Measured properties

As measured, TiO is found to have a melting point of 1770 °C.
NbFe2 was studied experimentally, and its melting point equals 1650 °C.
Zn (commercial purity) was studied experimentally, and its melting point equals 419 °C.
Y2Si2O7 (incongruent) was studied experimentally, and its melting point equals 1775 °C.
As measured, Dy2SiO5 is found to have a melting point of 1930 °C.
As measured, Mn3.25Ge (incongruent (peritectic)) is found to have a melting point of 900 °C.
As measured, Cu2O (cubic C3) is found to have a melting point of 1230 °C.
LaSb was studied experimentally, and its melting point equals 1582 °C.
LiOH was studied experimentally, and its melting point equals 477 °C.
As measured, CdGa2Cl8 (incongruent) is found to have a melting point of 192 °C.
Ca2SiO4 (α, approximate) was studied experimentally, and its melting point equals 2130 °C.
As measured, P2O5 (rhomb.) is found to have a melting point of 420 °C.
SrC2 was studied experimentally, and its melting point equals 1950 °C.
As measured, Bi1.15Pb0.85O2.57 (β) is found to have a melting point of 630 °C.
As measured, Pd0.9535Rh0.0465 is found to have a melting point of 1593 °C.
As measured, F2N2 (solid, trans isomer) is found to have a melting point of -172 °C.
As measured, POFCl2 is found to have a melting point of -80.1 °C.
As measured, Mo2C is found to have a melting point of 2522 °C.
As measured, RbAg4I5 (incongruent (peritectic)) is found to have a melting point of 228 °C.
Ca(BO2)2 (orthorhombic) was studied experimentally, and its melting point equals 1154 °C.
Fe2SiO4 (olivine) was studied experimentally, and its melting point equals 1205 °C.
Rb was studied experimentally, and its melting point equals 39.31 °C.
WOCl4 was studied experimentally, and its melting point equals 211 °C.
Os was studied experimentally, and its melting point equals 3100 °C.
As measured, CaWO4 (tetragonal) is found to have a melting point of 1620 °C.
As measured, Na2Mn(SO4)2 (heated in air, slow decomposition begins at 419 C) is found to have a melting point of 649 °C.
As measured, ZrO2 (cubic, stabilised with CaO) is found to have a melting point of 2677 °C.
Na3AlF6 was studied experimentally, and its melting point equals 1008 °C.
As measured, Na2S4 is found to have a melting point of 294 °C.
As measured, SiC (α) is found to have a melting point of 2800 °C.
Ce (Im-3m, bcc) was studied experimentally, and its melting point equals 800 °C.
As measured, WCl5 (β) is found to have a melting point of 240 °C.